Experiments find that Mn2SiO4 (orthorhombic) has a heat of fusion of 88.7 kJ/mol.
Experiment gives NaCl (at normal melting point) a heat of fusion of 28.81 kJ/mol.
Experiments find that PtF6 has a heat of fusion of 5 kJ/mol.
Experiment gives S (monoclinic) a heat of fusion of 1.7 kJ/mol.
Experiment gives Ce a heat of fusion of 5.481 kJ/mol.
Experiments find that SnTe has a heat of fusion of 42.6 kJ/mol.
Experiments find that CsNO3 (cubic) has a heat of fusion of 14 kJ/mol.
Experiment gives KBr (cubic) a heat of fusion of 25.5 kJ/mol.